Measured properties

When NaNO2 (orthorhombic) is measured, the piezoelectric coefficient d24 is -20.2 pC/N.

Researchers measured Pb(Mg0.24Nb0.48Ti0.28)O3 (perovskite, [011]-poled, polydomain, mm2 macroscopic symmetry, 298 K) and found that its piezoelectric coefficient d24 is 160 pC/N.

When Li2SO4(H2O) (monoclinic, unique axis taken as z, 293 K) is measured, the piezoelectric coefficient d24 is -2.54 pC/N.